Values from experiment

ErCl3(H2O)6 | experimental | magnetic order ferromagnetic
V2O3 (monoclinic, low-temperature phase) | experimental | magnetic order antiferromagnetic
ErCu2Ge2 | experimental | magnetic order antiferromagnetic
CaCu3Ti4O12 (Im-3, powder) | experimental | magnetic order antiferromagnetic
CrI3 (monolayer, Ising, out-of-plane) | experimental | magnetic order ferromagnetic
FeSn (P6/mmm) | experimental | magnetic order antiferromagnetic
YbFeO3 (Pnma, orthorhombic perovskite, G-type) | experimental | magnetic order antiferromagnetic
CeCuSi (P6/mmm, AlB2 type) | experimental | magnetic order ferromagnetic
CoO (NaCl type, tetragonally distorted) | experimental | magnetic order antiferromagnetic
VBO3 | experimental | magnetic order ferromagnetic
Na5Co3F14 | experimental | magnetic order ferrimagnetic
UGe2 | experimental | magnetic order ferromagnetic
Tb(Co0.2Ni0.8)2B2C (collinear, q = (1/2,0,1/2)) | experimental | magnetic order antiferromagnetic
Gd (P63/mmc, hcp, parallel spins) | experimental | magnetic order ferromagnetic
Lu2Fe17 (below 100 K) | experimental | magnetic order ferromagnetic
Sm (Sm type, nine-layer) | experimental | magnetic order antiferromagnetic
ErPO4 (I41/amd, zircon structure) | experimental | magnetic order antiferromagnetic
KCrF3 (tetragonal, A-type) | experimental | magnetic order antiferromagnetic
NdSe | experimental | magnetic order antiferromagnetic
Ce2Fe15Mn2 (R-3m, Th2Zn17 type) | experimental | magnetic order ferromagnetic
UCd11 (cubic) | experimental | magnetic order antiferromagnetic
Fe2O3 (uniaxial, polymorph with the Morin transition) | experimental | magnetic order antiferromagnetic
Ho (conical, below 19 K; helical from 19 to 130 K) | experimental | magnetic order ferromagnetic
Nd0.9Eu0.1CrO3 (Cr sublattice, spin reorientation near 40 K) | experimental | magnetic order antiferromagnetic